Experimental results

[measured] Si3N4 (film): Young's modulus = 257 GPa
[measured] Ge25Se75 (amorphous): Young's modulus = 21 GPa
[measured] Nb (bcc, from measured elastic constants, along [001]): Young's modulus = 152 GPa
[measured] NiAl: Young's modulus = 220 GPa